Laboratory data

composition, source, saturation moment per atom [μB]
"DyAl2 (Fd-3m, MgCu2-type Laves phase, easy direction, extrapolated to zero field, along [100], 4.2 K)", measured, 3.3
Pr2Co12Si2B (4.2 K), measured, 0.841
"SmFe10Cr2 (I4/mmm, ThMn12 type, 293 K)", measured, 0.9446
"Sr1.85Ce0.15FeMoO6 (I4/m, polycrystal, tetragonal double perovskite, 5 K)", measured, 0.273